Reported measurements

Ba2Mg2Fe12O22 (Y-type hexagonal ferrite, 293 K) by measurement -> saturation magnetisation 0.15 T